Laboratory data

- LaFePO (P4/nmm, ZrCuSiAs structure): unit cell (measured) a = 3.964 Å, c = 8.512 Å
- UHg2 (P6/mmm, AlB2 type): unit cell (measured) a = 4.98 Å, c = 3.22 Å
- Na6Cu3(B6P6O27(O2BOH)3)(H2O)2 (hexagonal): unit cell (measured) a = 11.548 Å, c = 12.277 Å
- TiB (B_m (TiB type), Pnma setting): unit cell (measured) a = 6.105 Å, b = 3.048 Å, c = 4.551 Å
- NiO (Fm-3m, NaCl type, 548 K): unit cell (measured) a = 4.19 Å
- CdSe (F-43m, zincblende, 298 K): unit cell (measured) a = 6.04 Å
- Na5Fe3F14 (α, monoclinic, 298 K): unit cell (measured) c = 73.23 Å
- Bi4S3 (R-3m, ikunolite, natural mineral, about 8% of S replaced by Se): unit cell (measured) a = 4.15 Å, c = 39.19 Å